According to lab measurements, SiO2 (P42/mnm, stishovite, isothermal, based on K' = 6) has a bulk modulus of 288 GPa.
According to lab measurements, ZrSiO4 (zircon, metamict, metamict (radiation-damaged), adiabatic, Hill average from single-crystal elastic constants, 298 K) has a bulk modulus of 194.38 GPa.
In the laboratory, Sr (fcc) shows a bulk modulus of 11.61 GPa.
According to lab measurements, H2O (hexagonal ice, isothermal, from single-crystal constants, 257 K) has a bulk modulus of 7.96 GPa.